Reported measurements

compound, source, unit cell
"Na7Th6F31 (R-3, rhombohedral, hexagonal axes)", experimental, "a = 14.96 Å, c = 9.912 Å"
Na3InF6 (cryolite type), experimental, "a = 5.643 Å, b = 5.844 Å, c = 8.19 Å"
"TiOs (Pm-3m, B2)", experimental, a = 3.081 Å
Li4SiS4 (orthorhombic), experimental, "a = 13.735 Å, b = 7.769 Å, c = 6.147 Å"
EuLiO2 (δ-RELiO2 (ZrO2 type)), experimental, "a = 5.682 Å, b = 5.989 Å, c = 5.662 Å"
"Ba7.99Ga15.80Cu0.033Sn30.16 (I-43m, 3.5e+19 carriers per cm³, type-VIII clathrate, n-type, 300 K)", experimental, a = 11.586 Å
"CsMnF4(H2O)2 (monoclinic, C2)", experimental, "a = 11.891 Å, b = 6.589 Å, c = 10.558 Å"
"FeS (P63/mmc, NiAs type, given for 50-53 at% S)", experimental, a = 3.44 Å
"Nd2O2SO4 (powder, orthorhombic)", experimental, a = 4.225 Å
Yb4Sn2S9 (orthorhombic), experimental, "a = 4.06 Å, b = 15.6 Å, c = 11.28 Å"
"La2S3 (I-43d, cubic)", experimental, a = 8.727 Å
"NaCN (Fm-3m, B1)", experimental, a = 5.889 Å